Experimental results

[lab-measured] CrCl3(H2O)6 (violet [Cr(H2O)6]Cl3): formation enthalpy = -586.2 kcal/mol
[lab-measured] CdTe (298 K): formation enthalpy = -24.33 kcal/mol
[lab-measured] Nd2S3 (298 K): formation enthalpy = -265 kcal/mol
[lab-measured] Ga2O (298 K): formation enthalpy = -85 kcal/mol
[lab-measured] BP (crystalline, 298 K): formation enthalpy = -27.6 kcal/mol
[lab-measured] CaAl4Si2O10(OH)2 (margarite): formation enthalpy = -1489.8 kcal/mol
[lab-measured] Na2O (298 K): formation enthalpy = -100.7 kcal/mol
[lab-measured] Ta12Al17 (298 K): formation enthalpy = -109 kcal/mol